InN (hexagonal, 298 K) by measurement -> density 6.88 g/cm³
Al2O3 (R-3c, corundum, Cr-doped (ruby), flux-grown, average specific gravity) by measurement -> density 3.986 g/cm³
KPO3 (293 K) by measurement -> density 2.45 g/cm³
Ca3B6O6(OH)12(H2O)2 (nifontovite) by measurement -> density 2.36 g/cm³
Ag2HgI4 (α) by measurement -> density 6.02 g/cm³
Ru2Si3 (tetragonal) by measurement -> density 6.83 g/cm³
Ca3Al2O6 (β, cubic) by measurement -> density 3.04 g/cm³
CaMoO4 (powellite, average specific gravity of natural samples) by measurement -> density 4.34 g/cm³